Na2Mg(SO4)2(H2O)4 (P21/c, at 589 nm, bloedite, greatest principal value) by measurement -> refractive index 1.487
CaWO4 (at 589 nm, middle principal value) by measurement -> refractive index 1.92